[measured] Be (P63/mmc, hcp): Young's modulus = 276 GPa
[measured] Al (maximum over crystal directions): Young's modulus = 75.8 GPa
[measured] TaBe12 (polycrystal, pressed, 96.0% dense, 1793 K): Young's modulus = 68.94 GPa
[measured] Ti (P63/mmc, polycrystal, α (hcp), untextured, approximate, 298 K): Young's modulus = 115 GPa
[measured] Fe: Young's modulus = 208.2 GPa
[measured] Zr2Be17 (hexagonal, 1644 K): Young's modulus = 138 GPa
[measured] CoSb3 (polycrystal, sample may contain pores or other defects): Young's modulus = 148 GPa
[measured] ZnS (Irtran-2): Young's modulus = 96.52 GPa